Task: give the experimental result for TiO2 (white pigment).
Answer: density 3.84 g/cm³

Q: What density has been measured for FeAsO4(H2O)2 (Pbca, scorodite)?
A: 3.278 g/cm³.

Q: What density has been measured for AlWO3(OH)3 (anthoinite, measured specific gravity)?
A: 4.8 g/cm³.

Q: What density has been measured for SrFe12O19 (M-type hexagonal ferrite)?
A: 5.11 g/cm³.

Task: give the experimental result for BaAl2Si2O8 (celsian, from specific gravity).
Answer: density 3.37 g/cm³

Task: give the experimental result for Rb2SiF6 (293 K).
Answer: density 3.3383 g/cm³

Q: What density has been measured for PbSO4 (Pnma, anglesite)?
A: 6.38 g/cm³.

Task: give the experimental result for C (P63/mmc, hexagonal diamond (lonsdaleite, 2H), theoretical density from lattice constants).
Answer: density 3.52 g/cm³